Values from experiment

## Ho2(SO4)3(H2O)8 (monoclinic)
Measured results
unit cell: b = 6.7 Å, c = 18.197 Å

## Bi2Sr2Ca3Cu4O12 (film, 2234, as-grown MBE film, 2234-like, nominal composition)
Measured results
unit cell: c = 43.8 Å

## Mn0.35Fe0.65S (Fm-3m, α, quenched from 1150 C)
Measured results
unit cell: a = 5.13 Å

## PbO (red, tetragonal)
Measured results
unit cell: c = 5.01 Å

## NaBa2SnS4Cl (tetragonal)
Measured results
unit cell: a = 8.216 Å, c = 14.302 Å

## Cr2P4O13
Measured results
unit cell: a = 8.097 Å, b = 8.787 Å, c = 13.098 Å

## Al1.5Zn0.5Zr (Fd-3m, Cu2Mg type)
Measured results
unit cell: a = 7.473 Å

## Cu2MnGeSe4 (orthorhombic)
Measured results
unit cell: c = 6.552 Å

## KH2PO4 (orthorhombic ferroelectric, 116 K)
Measured results
unit cell: a = 10.44 Å, b = 10.53 Å, c = 6.9 Å

## NpAsS (P4/nmm, ZrSiS type)
Measured results
unit cell: a = 3.883 Å, c = 8.344 Å

## BaRbPO4 (β-K2SO4 type)
Measured results
unit cell: a = 7.812 Å, b = 5.74 Å, c = 10.056 Å

## Cr2Ta (P63/mmc, MgZn2 type (C14), high-temperature form)
Measured results
unit cell: a = 4.925 Å, c = 8.062 Å

## PdTe2 (P-3m1, CdI2 type, 557 K)
Measured results
unit cell: a = 4.05 Å, c = 5.168 Å

## NiTe0.6 (tetragonal high-temperature phase, approximate composition, 1003 K)
Measured results
unit cell: a = 2.865 Å, c = 6.62 Å

## Mg2.5Y3Si2.5O12 (Ia-3d)
Measured results
unit cell: a = 12.125 Å

## BiH(PO3)4 (triclinic)
Measured results
unit cell: a = 8.625 Å, b = 8.866 Å, c = 7.062 Å

## VSe2
Measured results
unit cell: a = 3.36 Å

## MoSi2 (I4/mmm, tetragonal CaC2 type)
Measured results
unit cell: a = 3.2 Å, c = 7.861 Å

## KH2PO4 (I-42d)
Measured results
unit cell: a = 7.444 Å, c = 6.967 Å

## VP2 (NbAs2 type)
Measured results
unit cell: a = 8.466 Å, b = 3.106 Å, c = 7.17 Å

## PdSe2 (orthorhombic, deformed pyrite type)
Measured results
unit cell: a = 5.741 Å

## CdSe (P63mc, wurtzite, 298 K)
Measured results
unit cell: a = 4.299 Å, c = 7.01 Å

## VH0.05 (Im-3m, α, bcc)
Measured results
unit cell: a = 3.037 Å

## TiSb
Measured results
unit cell: a = 4.07 Å, c = 6.306 Å

## Mo6Se7Br
Measured results
unit cell: a = 9.65 Å, c = 11.02 Å

## NdFe4.7Ga7.3 (I4/mmm, ThMn12 type)
Measured results
unit cell: a = 8.75 Å, c = 5.103 Å

## NdGaO3 (perovskite, pseudocubic lattice parameter)
Measured results
unit cell: a = 3.841 Å

## Cs2ZnCl4 (Pnam setting)
Measured results
unit cell: a = 9.76 Å

## Zr0.8Mn2.2 (P63/mmc, C14, baked)
Measured results
unit cell: a = 4.968 Å

## ThMn2Si2 (I4/mmm, ThCu2Si2 type, 293 K)
Measured results
unit cell: a = 4.019 Å, c = 10.483 Å

## La2NiO4 (I4/mmm, powder, K2NiF4 type)
Measured results
unit cell: a = 3.87 Å, c = 12.62 Å

## Ga2Sn2S5 (orthorhombic)
Measured results
unit cell: b = 6.226 Å